Values from experiment

composition	linear thermal expansion coefficient (measured) [10⁻⁶/K]
Th (α (fcc))	12.5